Values from experiment

Measurements on Cu2O (film, 2 wt% Fe-doped, SILAR-grown) yield an optical gap of 2.36 eV.